## TiS (298 K)
Lab-measured results
standard entropy: 13.5 cal/(mol K)

## MgCl2(H2O)1 (298 K)
Lab-measured results
standard entropy: 32.8 cal/(mol K)

## ZnBr2 (298 K)
Lab-measured results
standard entropy: 32.5 cal/(mol K)

## Fe3C (298 K)
Lab-measured results
standard entropy: 24.7 cal/(mol K)